{"formula": "Ag3CuS2 (I41/amd, at 400 nm, jalpaite, R1, lower of two polarised values)", "source": "experimental", "reflectance [%]": 34.4}
{"formula": "Os (at 488 nm)", "source": "experimental", "reflectance [%]": 54}
{"formula": "Ta (at 10000 nm, electron-beam melted, polished, rms roughness 0.19 um, 298 K)", "source": "experimental", "reflectance [%]": 95}
{"formula": "Cu5FeS4 (at 589 nm, bornite)", "source": "experimental", "reflectance [%]": 21.5}